Measured properties

| compound | transition pressure [GPa], lab-measured |
|---|---|
| Se (Se-III, to bco Se-IV) | 28 |
| Sr (tI4 Sn type (Sr-III), to monoclinic mC12 (Sr-IV), 298 K) | 37.7 |
| KHSO4 (III, to phase IV, 324.6 K) | 0.5884 |
| MgZrF6 (octahedrally tilted, reconstructive transition, to unspecified structure) | 1 |
| Mg0.25Fe0.75SiO3 (perovskite, to post-perovskite, onset of two-phase region, 2500 K) | 100 |
| Sm (R-3m, hR9-Sm type, to hP4-La type, 298 K) | 6 |
| Sm (hP3, to mS4) | 105 |
| GaP (ZnS type, to NaCl or NiAs type (coordination 4 to 6)) | 26 |
| P (R-3m, A7, to simple cubic) | 11 |
| Am (P63/mmc, hP4-La, to cF4-Cu type, 298 K) | 6.1 |
| Na (cI16-Li type (Na-III), to oP8-MnP type (Na-IV), 298 K) | 118 |
| SbBr3 (II, to phase III, 298 K) | 0.6675 |
| NaClO3 (between phases II and IV, 443 K) | 2.4164 |
| GaSb (F-43m, zincblende, to beta-Sn structure) | 6.2 |
| CaCO3 (CaCO3-II, to CaCO3-III, on compression, 298 K) | 2.2 |
| V (bcc, to rhombohedral, no pressure medium) | 69 |